Measured properties

Experiment gives Ni0.66Al0.34(NO3)0.24(CO3)0.05(OH)2(H2O)0.3 (layered double hydroxide) a formation enthalpy of -904.03 kJ/mol.